Mn₂Ga is metallic, so its gap is 0 eV. LiGaO₂ is an insulator. Its gap is 5.6 eV. PuCoGa₅ has no gap: it is a metal. TlGaS₂ is a semiconductor with a gap of approximately 2.45 eV.